{"formula": "RbCl (89 to 194 K)", "source": "measured", "volume thermal expansion coefficient [10⁻⁶/K]": 91.5}
{"formula": "As2O3 (mean over range, 273 to 323 K)", "source": "measured", "volume thermal expansion coefficient [10⁻⁶/K]": 110}
{"formula": "GeO2 (P42/mnm, rutile, 293 K)", "source": "measured", "volume thermal expansion coefficient [10⁻⁶/K]": 13.63}
{"formula": "Sb (trigonal, 298 K)", "source": "measured", "volume thermal expansion coefficient [10⁻⁶/K]": 33}
{"formula": "Al2SiO5 (sillimanite, 673 K)", "source": "measured", "volume thermal expansion coefficient [10⁻⁶/K]": 18}
{"formula": "KMnO4 (mean over range, 195 to 291 K)", "source": "measured", "volume thermal expansion coefficient [10⁻⁶/K]": 220}
{"formula": "FeS2 (pyrite, 293 to 673 K)", "source": "measured", "volume thermal expansion coefficient [10⁻⁶/K]": 34}
{"formula": "RbMnF3", "source": "measured", "volume thermal expansion coefficient [10⁻⁶/K]": 57}
{"formula": "Fe2Si2O6 (Pbca, orthoferrosilite, mean from room temperature)", "source": "measured", "volume thermal expansion coefficient [10⁻⁶/K]": 39.3}
{"formula": "Y2W3O12 (Pbcn, orthorhombic, 323 to 973 K)", "source": "measured", "volume thermal expansion coefficient [10⁻⁶/K]": -19.15}
{"formula": "MgSiO3 (enstatite, 1000 K)", "source": "measured", "volume thermal expansion coefficient [10⁻⁶/K]": 35.4}
{"formula": "LiFePO4 (powder, 300 to 773 K)", "source": "measured", "volume thermal expansion coefficient [10⁻⁶/K]": 46}
{"formula": "Fe (73 K)", "source": "measured", "volume thermal expansion coefficient [10⁻⁶/K]": 9}
{"formula": "Sn (273 K)", "source": "measured", "volume thermal expansion coefficient [10⁻⁶/K]": 59.8}
{"formula": "Pb (273 to 373 K)", "source": "measured", "volume thermal expansion coefficient [10⁻⁶/K]": 90}
{"formula": "Na0.78K0.22AlSiO4 (nepheline, 300 K)", "source": "measured", "volume thermal expansion coefficient [10⁻⁶/K]": 31.3}